Laboratory data

compound	melting point (experimental) [°C]
Re2O7	298